Values from experiment

## GaN (Fe-induced level, for Fe)
Experimental results
defect level below the conduction band: 0.5 eV

## Si (donor level (+/0), interstitial atomic hydrogen, for H)
Experimental results
defect level below the conduction band: 0.16 eV

## Si (acceptor, E center, electron- or gamma-irradiated, for vacancy-phosphorus pair)
Experimental results
defect level below the conduction band: 0.43 eV

## SiC (film, 4H, M3 peak of bistable M center, n-type, proton implanted, for C interstitial)
Experimental results
defect level below the conduction band: 0.75 eV

## C (Fd-3m, diamond, donor, isolated substitutional nitrogen, for N)
Experimental results
defect level below the conduction band: 1.7 eV

## Si (interstitial, E2 level, for V)
Experimental results
defect level below the conduction band: 0.45 eV

## GaN (film, donor, p-type MBE, fast neutron irradiated, proposed identity, for Ga interstitial)
Experimental results
defect level below the conduction band: 0.8 eV

## GaN (electron trap, after 2 MeV proton irradiation, for Ga interstitial)
Experimental results
defect level below the conduction band: 0.8 eV

## Si (level E146, fast-diffusing, for Hf)
Experimental results
defect level below the conduction band: 0.29 eV

## Si (for Sc)
Experimental results
defect level below the conduction band: 0.35 eV

## SiC (P63mc, 6H, deep donor, V4+ (3d1), for V)
Experimental results
defect level below the conduction band: 1.48 eV

## SiC (P63mc, film, 4H, EH6 centre, donor, n-type epilayer, for C vacancy)
Experimental results
defect level below the conduction band: 1.316 eV